Measured properties

Researchers measured UO3(H2O)2 (Pbca, at 589 nm, schoepite, middle principal value) and found that its refractive index is 1.7.

When Ba10(PO4)6(CO3) (at 589 nm, hexagonal, in the basal plane) is measured, the refractive index is 1.7.

When KF (at 300 nm) is measured, the refractive index is 1.4.

Researchers measured CaSiO3 (at 589 nm, β, wollastonite, triclinic, middle principal value) and found that its refractive index is 1.6.

When SrSO4 (at 589 nm, least principal value) is measured, the refractive index is 1.6.

Researchers measured Ba(BO2)2 (R-3c, at 589.3 nm, α, in the basal plane) and found that its refractive index is 1.7.

When InAs (high-frequency optical limit) is measured, the refractive index is 3.4.

When CuCN (at 589 nm, orthorhombic, middle principal value) is measured, the refractive index is 1.8.

Researchers measured Y2(MoO4)3 (at 533 nm, tetragonal, along c) and found that its refractive index is 2.

Researchers measured CsK2Sb (at 650 nm) and found that its refractive index is 3.1.

When Ca2(UO2)(CO3)3(H2O)11 (at 589 nm, liebigite, middle principal value) is measured, the refractive index is 1.5.

When PbSe (Fm-3m, at 6000 nm, NaCl-type) is measured, the refractive index is 4.5.

When BaSO4 (Pnma, at 656 nm, barite, greatest principal value) is measured, the refractive index is 1.6.

Researchers measured Na2Ca2Si3O9 (unspecified visible light, least principal value) and found that its refractive index is 1.6.

Researchers measured LiNbO3 (at 1064.2 nm, 5 mol% MgO-doped, Li/Nb = 0.97, along c) and found that its refractive index is 2.1.

When CaMg(B3O4(OH)3)2(H2O)3 (P2/c, at 589 nm, hydroboracite, greatest principal value) is measured, the refractive index is 1.6.